Values from experiment

LiNbO3 (film, at 632.8 nm, film on sapphire grown at 710 C, RBS thickness, along c) | experimental | refractive index 2.27
CaSO4 (Cmcm, at 589 nm, anhydrite, middle principal value, 373 K) | experimental | refractive index 1.5754